Experimental results

By experiment, one obtains for Bi2Sr2CaCu2O8 (ceramic, Bi2212, onset, hot-deformed at 895 C, annealed at 850 C for 96 h) a superconducting temperature of 91 K. By experiment, one obtains for Er0.187Ho0.813Rh4B4 (polycrystal, upper transition of reentrant superconductor) a superconducting temperature of 6 K. By experiment, one obtains for H0.1Nb0.9 (cubic, bcc) a superconducting temperature of 7.38 K. By experiment, one obtains for Bi2Sr2CaCu2O8 (Bi2212, lightly overdoped) a superconducting temperature of 87 K.